Experimental results

- Pt (polycrystal, 900 K): resistivity (experimental) 32 μΩ cm
- Zn (P63/mmc, hcp): resistivity (experimental) 6 μΩ cm
- Cs (bcc, 273 K): resistivity (experimental) 19 μΩ cm
- Na0.314Pb0.686 (β, 573 K): resistivity (experimental) 127 μΩ cm
- Ga (along b, 77.55 K): resistivity (experimental) 1.4 μΩ cm
- C8K (electrical conductivity, graphite intercalation compound, in the basal plane, 300 K): resistivity (experimental) 10 μΩ cm
- Mg (in the basal plane, 100 K): resistivity (experimental) 0.98 μΩ cm
- SrVO3 (film, perovskite, low-defect film grown by molecular beam epitaxy, 298 K): resistivity (experimental) 32 μΩ cm
- Li (DC): resistivity (experimental) 8.6 μΩ cm
- Ir (fcc, 273 K): resistivity (experimental) 5.3 μΩ cm
- Ti5Ge3 (298 K): resistivity (experimental) 164 μΩ cm
- Re (293 K): resistivity (experimental) 19 μΩ cm
- Na (residual resistivity subtracted, 150 K): resistivity (experimental) 2 μΩ cm
- As (gray): resistivity (experimental) 33 μΩ cm
- Hf (residual resistivity subtracted, 200 K): resistivity (experimental) 19 μΩ cm
- Tb (residual resistivity subtracted, 295 K): resistivity (experimental) 111 μΩ cm